Experimental results

According to lab measurements, Cr (773 K) has a linear thermal expansion coefficient of 9.7 10⁻⁶/K.

According to lab measurements, Ni (273 to 1273 K) has a linear thermal expansion coefficient of 16.8 10⁻⁶/K.

According to lab measurements, CaZrO3 (ceramic, mean coefficient up to the stated temperature, 1173 K) has a linear thermal expansion coefficient of 8.5 10⁻⁶/K.

According to lab measurements, Cr3Si (cubic, 293 to 1073 K) has a linear thermal expansion coefficient of 11.5 10⁻⁶/K.